Si3N4 (P31c, α, along a, 273 to 1273 K) | experimental | linear thermal expansion coefficient 3.6 10⁻⁶/K
Si3N4 (hexagonal, along c, 293 to 400 K) | experimental | linear thermal expansion coefficient 2.1 10⁻⁶/K
TiB2 (along a, 1273 to 2573 K) | experimental | linear thermal expansion coefficient 8 10⁻⁶/K
Ni (Fm-3m, fcc, 293 to 773 K) | experimental | linear thermal expansion coefficient 15 10⁻⁶/K